Reported measurements

composition & method & formation enthalpy [kJ/mol] \\
\hline
Bi2Se3 (298 K) & experiment & -154 \\
IrF6 (298 K) & experiment & -579.65 \\
EuF3 & experiment & -1619 \\
Na3AlF6 (cryolite, 298 K) & experiment & -3305 \\
OsO2 (P42/mnm, tetragonal, 298 K) & experiment & -295 \\
HBO2 (monoclinic, 298 K) & experiment & -794.24 \\
HgCl2 (orthorhombic, 298 K) & experiment & -230.1 \\
CuI (298.15 K) & experiment & -67.9 \\
HgSO4 (298 K) & experiment & -704.17 \\
Co2Si (298 K) & experiment & -115.9 \\
DyCl3 (298 K) & experiment & -988 \\
BaCO3 (Pnma, witherite, 298 K) & experiment & -1219 \\
CaH2 (Pnma, orthorhombic) & experiment & -181.5 \\
BeBr2 (SiS2 type) & experiment & -332 \\
KAl2(AlSi3O10)(OH)2 (muscovite, 298 K) & experiment & -5984.2 \\
FeS2 (pyrite, 298 K) & experiment & -178 \\